Experimental results

composition, source, melting point [°C]
Ca3(PO4)2, measured, 1810
CdSb, measured, 458